Reported measurements

Co0.32Zn0.24Fe2.18O4 (K1, magnetically annealed at 150 C) | experimental | magnetic anisotropy constant 0.15 MJ/m³
Fe0.926Si0.074 (K1, 3.85 percent Si taken as weight percent) | experimental | magnetic anisotropy constant 0.0287 MJ/m³
CoFe2O4 (powder, inverse spinel) | experimental | magnetic anisotropy constant 0.18 MJ/m³
Ni0.8Fe0.2 (298 K) | experimental | magnetic anisotropy constant -0.0003 MJ/m³
Fe2B (magnitude only) | experimental | magnetic anisotropy constant 0.43 MJ/m³
YCo5 (K1) | experimental | magnetic anisotropy constant 5.5 MJ/m³
Co (P63/mmc, hcp, bulk value) | experimental | magnetic anisotropy constant 0.4 MJ/m³
Li0.5Fe2.5O4 (cubic, K1, 298 K) | experimental | magnetic anisotropy constant -0.0085 MJ/m³